Reported measurements

Experiments find that Ce (polycrystal, δ, for Ce, 992 to 1044 K) has a diffusion prefactor D0 of 0.012 cm²/s.

Experiments find that Fe (α, for Ag, 973 to 1033 K) has a diffusion prefactor D0 of 230 cm²/s.

Experiments find that CsI (for In, 667 to 833 K) has a diffusion prefactor D0 of 9 cm²/s.

Experiment gives Cu0.82Sn0.18 (polycrystal, γ, for Sn, 873 to 998 K) a diffusion prefactor D0 of 0.33 cm²/s.

Experiment gives Ti (polycrystal, β, higher-energy term of two, for Co, 1173 to 1873 K) a diffusion prefactor D0 of 2 cm²/s.

Experiment gives Zr (β, for C, 1373 to 2073 K) a diffusion prefactor D0 of 0.036 cm²/s.

Experiment gives Te (for Sb, along c, 551 to 647 K) a diffusion prefactor D0 of 0.046 cm²/s.

Experiments find that Ti0.1U0.9 (γ, chemical interdiffusion, for Ti-U, 1223 to 1348 K) has a diffusion prefactor D0 of 0.011 cm²/s.

Experiment gives Si (intrinsic, for Fe) a diffusion prefactor D0 of 0.0062 cm²/s.

Experiment gives Fe (γ, Fe with 0.1% Al, for O) a diffusion prefactor D0 of 5.75 cm²/s.

Experiment gives Ca9NaMg(PO4)7 (merrillite, 3He, natural meteoritic sample, proton-bombarded, for He) a diffusion prefactor D0 of 0.0118 cm²/s.

Experiment gives Ni (from jump frequency in dilute Ni alloys, for T, 125 to 160 K) a diffusion prefactor D0 of 0.0017 cm²/s.

Experiment gives U (γ, for U, 1073 to 1343 K) a diffusion prefactor D0 of 0.00233 cm²/s.

Experiment gives Nb (chemical diffusion, dilute solute, for C, 1873 to 2373 K) a diffusion prefactor D0 of 0.018 cm²/s.

Experiments find that Pr (polycrystal, β, for Pr) has a diffusion prefactor D0 of 0.087 cm²/s.

Experiment gives Mg2SiO4 (forsterite, for Ni, along c, 1422 to 1507 K) a diffusion prefactor D0 of 1.1e-05 cm²/s.

Experiment gives Fe (Fm-3m, γ, for C, 1173 to 1333 K) a diffusion prefactor D0 of 0.1 cm²/s.

Experiments find that TaNi2 (chemical interdiffusion in the compound, for Ni, 1423 to 1573 K) has a diffusion prefactor D0 of 0.1 cm²/s.

Experiment gives Fe0.9016Mn0.0984 (polycrystal, fcc, for Ni) a diffusion prefactor D0 of 0.132 cm²/s.

Experiment gives SiO2 (amorphous, for D) a diffusion prefactor D0 of 2.61e-05 cm²/s.

Experiments find that Fe (Fm-3m, γ, for Cr) has a diffusion prefactor D0 of 11 cm²/s.

Experiments find that MgO (low-temperature extrinsic regime, dislocation-sensitive, chemically polished, for O) has a diffusion prefactor D0 of 2.2e-09 cm²/s.

Experiment gives Fe (Im-3m, α, paramagnetic, for Cu, 1045 to 1173 K) a diffusion prefactor D0 of 300 cm²/s.

Experiment gives Zr (β, for H, 1143 to 1373 K) a diffusion prefactor D0 of 0.00737 cm²/s.

Experiment gives Fe (Im-3m, α, for B) a diffusion prefactor D0 of 1e-05 cm²/s.

Experiments find that Cu0.771Ni0.229 (for Cu, 1136 to 1385 K) has a diffusion prefactor D0 of 1.9 cm²/s.

Experiments find that Ag (infinite dilution, for Pb) has a diffusion prefactor D0 of 0.22 cm²/s.

Experiment gives Ca5(PO4)3OH (ceramic, hydroxyapatite, water vapour pressure 30.7 kPa, for Ca, 1273 to 1673 K) a diffusion prefactor D0 of 20 cm²/s.

Experiments find that TaC (for C, 1973 to 2973 K) has a diffusion prefactor D0 of 0.18 cm²/s.

Experiments find that Be (polycrystal, for Ag, 923 to 1183 K) has a diffusion prefactor D0 of 6.2 cm²/s.

Experiments find that C (Fd-3m, diamond, effective, trap-limited, deuterium from RF plasma, 5e19 cm-3 boron, homoepitaxial, for H) has a diffusion prefactor D0 of 2.5e-11 cm²/s.

Experiments find that Si (for He, 1233 to 1473 K) has a diffusion prefactor D0 of 0.11 cm²/s.